Laboratory data

Experiments find that CuSeO3(H2O)2 (at 589 nm, chalcomenite, nearly uniaxial, small 2V, greatest principal value) has a refractive index of 1.732.